V3Pt (Pm-3n, A15, highest reported, composition may deviate from 3:1) | experimental | superconducting temperature 3.7 K
YBa2Cu3O7 (ceramic) | experimental | superconducting temperature 92.1 K
ErRh4B4 (approximate) | experimental | superconducting temperature 9 K
LaRu2P2 | experimental | superconducting temperature 4.1 K
Ag0.438Hg0.562 | experimental | superconducting temperature 0.64 K
YbBa2Cu3O7 (ceramic, orthorhombic 1-2-3, zero resistance; oxygen content 7-delta) | experimental | superconducting temperature 89.9 K
C2La (I4/mmm, tI6 (CaC2 type)) | experimental | superconducting temperature 1.66 K
NbN (film, tunnel junction electrode) | experimental | superconducting temperature 15 K
Ta0.53Ti0.47 | experimental | superconducting temperature 8.1 K
Ba0.55K0.45Fe2As2 (122-type) | experimental | superconducting temperature 32 K
Sn (β, tetragonal) | experimental | superconducting temperature 3.72 K
Ta35Nb35Hf5Re10Ti15 (Im-3m, bcc, arc-melted, nominal composition) | experimental | superconducting temperature 3.25 K
Tl (film, heavily disordered, vapor quenched onto substrate below 6 K) | experimental | superconducting temperature 2.9 K
YBa2Cu4O8 (Cmmm, orthorhombic Y124) | experimental | superconducting temperature 81 K
DyBa2Cu4O8 (Cmmm) | experimental | superconducting temperature 78 K
BSr2Ca3Cu4O11 (prepared at high pressure) | experimental | superconducting temperature 110 K